[measured] Al3Mg2 (Fd-3m, β): unit cell = a = 28 Å
[measured] Pd2In (Ni2Si type): unit cell = a = 8.24 Å, b = 5.61 Å, c = 4.22 Å
[measured] Ba4Ir1.45Ti1.55O10 (orthorhombic, Cmc2_1): unit cell = a = 5.783 Å, b = 13.362 Å, c = 13.033 Å
[measured] Li3B11O18 (P21/a setting): unit cell = a = 9.766 Å, b = 7.849 Å, c = 17.899 Å
[measured] Al2CuMg (S (orthorhombic)): unit cell = b = 9.23 Å, c = 7.14 Å
[measured] Al5FeSi (β, monoclinic): unit cell = a = 6.12 Å, b = 6.12 Å
[measured] N2H5ClO4: unit cell = a = 14.412 Å, b = 5.389 Å, c = 12.797 Å
[measured] In (face-centred tetragonal): unit cell = c = 4.941 Å
[measured] Al2O3 (γ): unit cell = a = 8.01 Å
[measured] HgAgF4 (I4/mcm, KBrF4 type): unit cell = a = 5.524 Å, c = 10.92 Å
[measured] LiAlO2 (P41212, γ, tetragonal): unit cell = a = 5.169 Å, c = 6.268 Å
[measured] Ca2Al4Si8O24(H2O)13 (chabazite): unit cell = c = 15.06 Å
[measured] NaAlSi3O8 (high albite, synthetic, grown at 1060 C): unit cell = a = 8.156 Å, b = 12.872 Å, c = 7.111 Å
[measured] ZrC: unit cell = a = 4.685 Å
[measured] Ti2GaN (P63/mmc): unit cell = a = 3 Å, c = 13.3 Å
[measured] CdO (Fm-3m, rock salt): unit cell = a = 4.72 Å